Measurements on Au (film, ballistic, hot electrons at 6 eV, approximate) yield an electron mean free path of 5 nm.
Measurements on Cu3Ge (film, long-range-ordered monoclinic, approximate, grain size 1000 to 5000 A) yield an electron mean free path of 120 nm.
By experiment, one obtains for Co (spin-up electrons) an electron mean free path of 5.5 nm.
Measurements on Cu (film, hot electrons about 1 eV above Fermi level, attenuation length, 298 K) yield an electron mean free path of 20 nm.
By experiment, one obtains for Co (film, majority spin, spin-valve back layer, exponential decay length, 298 K) an electron mean free path of 5.5 nm.
By experiment, one obtains for Co (minority-spin (down) electrons) an electron mean free path of 0.6 nm.
By experiment, one obtains for Cu (film, Cu layer in spin-valve multilayer) an electron mean free path of 10.1 nm.